Measured properties

composition & method & gap (negative if inverted) [eV] \\
\hline
HgTe (300 K) & experiment & -0.117 \\